{"formula": "EuErCuTe3 (Cmcm, KZrCuS3 type, Er-Te1, shorter of two distances, for Er-Te)", "source": "experimental", "bond length [Å]": 3}